Experiment gives Os (ideal, residual resistivity subtracted, 160 K) a resistivity of 4.2 μΩ cm.
Experiment gives Cu (annealed, 1273 K) a resistivity of 9.42 μΩ cm.
Experiments find that Ca (ideal, residual resistivity subtracted, 273 K) has a resistivity of 3.08 μΩ cm.
Experiment gives Cu0.7Zn0.3 (annealed brass, 90 K) a resistivity of 4.2 μΩ cm.
Experiments find that Ag0.879Pt0.121 (polycrystal, annealed) has a resistivity of 10.1 μΩ cm.
Experiments find that Fe0.942Si0.058 (3 wt% Si, grain-oriented sheet) has a resistivity of 47 μΩ cm.
Experiment gives Ir (polycrystal, 1473.2 K) a resistivity of 33.5 μΩ cm.
Experiments find that Ag0.99Pd0.01 has a resistivity of 2.18 μΩ cm.
Experiment gives Cu (given as conductivity) a resistivity of 1.68 μΩ cm.
Experiments find that Cu0.47Ni0.53 (film, sputtered layer in Nb junctions, low temperature (Nb superconducting)) has a resistivity of 62 μΩ cm.
Experiments find that Ir (ideal, residual resistivity subtracted, 80 K) has a resistivity of 0.72 μΩ cm.
Experiments find that Cu (80 K) has a resistivity of 0.215 μΩ cm.